formula & method & unit cell \\
\hline
Mn (cubic, 298 K) & experiment & a = 8.914 Å \\
SmFeNi3B (P6/mmm, CeCo4B type, 298 K) & experiment & a = 5.066 Å \\